compound & method & density [g/cm³] \\
\hline
KClO4 (284 K) & experiment & 2.524 \\